{"formula": "HgCl2 (298 K)", "source": "lab-measured", "formation enthalpy [kcal/mol]": -54}
{"formula": "Cr2N (298 K)", "source": "lab-measured", "formation enthalpy [kcal/mol]": -27}
{"formula": "NaHSO4(H2O) (monoclinic)", "source": "lab-measured", "formation enthalpy [kcal/mol]": -339}
{"formula": "NiSO4(H2O)6 (green form, 298 K)", "source": "lab-measured", "formation enthalpy [kcal/mol]": -641}
{"formula": "Nd2O3 (298 K)", "source": "lab-measured", "formation enthalpy [kcal/mol]": -435}
{"formula": "NaCN(H2O)0.5 (298 K)", "source": "lab-measured", "formation enthalpy [kcal/mol]": -56}
{"formula": "CaCl2(H2O)4 (298 K)", "source": "lab-measured", "formation enthalpy [kcal/mol]": -480}
{"formula": "Na2O2 (298 K)", "source": "lab-measured", "formation enthalpy [kcal/mol]": -123}
{"formula": "Rb3Ti2Br9", "source": "lab-measured", "formation enthalpy [kcal/mol]": -606}
{"formula": "CrO3 (298 K)", "source": "lab-measured", "formation enthalpy [kcal/mol]": -146}
{"formula": "CaSeO4(H2O)2 (298 K)", "source": "lab-measured", "formation enthalpy [kcal/mol]": -408}
{"formula": "SiO2 (β-quartz, low-temperature form, stable below 848 K, 298 K)", "source": "lab-measured", "formation enthalpy [kcal/mol]": -218}
{"formula": "AgF (298 K)", "source": "lab-measured", "formation enthalpy [kcal/mol]": -49}
{"formula": "WOF4 (298 K)", "source": "lab-measured", "formation enthalpy [kcal/mol]": -333}
{"formula": "Fe(OH)2 (298 K)", "source": "lab-measured", "formation enthalpy [kcal/mol]": -136}
{"formula": "SiI4 (298 K)", "source": "lab-measured", "formation enthalpy [kcal/mol]": -48}
{"formula": "Pb3O2(CO3) (298 K)", "source": "lab-measured", "formation enthalpy [kcal/mol]": -273}
{"formula": "Re2Te5 (298 K)", "source": "lab-measured", "formation enthalpy [kcal/mol]": -29}
{"formula": "Tl2O (298 K)", "source": "lab-measured", "formation enthalpy [kcal/mol]": -43}
{"formula": "CaSO4 (insoluble form, 298 K)", "source": "lab-measured", "formation enthalpy [kcal/mol]": -339}
{"formula": "H3AsO4", "source": "lab-measured", "formation enthalpy [kcal/mol]": -216}
{"formula": "Zr2Si (298 K)", "source": "lab-measured", "formation enthalpy [kcal/mol]": -50}
{"formula": "CaC2", "source": "lab-measured", "formation enthalpy [kcal/mol]": -13}
{"formula": "RbH", "source": "lab-measured", "formation enthalpy [kcal/mol]": -14}
{"formula": "HgI2 (coccinite, red form)", "source": "lab-measured", "formation enthalpy [kcal/mol]": -25}
{"formula": "GeO2 (hexagonal, α-quartz type, 298 K)", "source": "lab-measured", "formation enthalpy [kcal/mol]": -132}
{"formula": "Ga2O3 (β, 298 K)", "source": "lab-measured", "formation enthalpy [kcal/mol]": -260}
{"formula": "Zr(OH)4(H2O)1 (298 K)", "source": "lab-measured", "formation enthalpy [kcal/mol]": -483}
{"formula": "EuCl2 (298 K)", "source": "lab-measured", "formation enthalpy [kcal/mol]": -196}
{"formula": "NaBO2", "source": "lab-measured", "formation enthalpy [kcal/mol]": -232}
{"formula": "RbF (Fm-3m, NaCl type, 298 K)", "source": "lab-measured", "formation enthalpy [kcal/mol]": -132}
{"formula": "CrCl2 (298 K)", "source": "lab-measured", "formation enthalpy [kcal/mol]": -97}